According to lab measurements, Ni33Zr67 (amorphous, hydrogen-free) has a superconducting temperature of 2.64 K.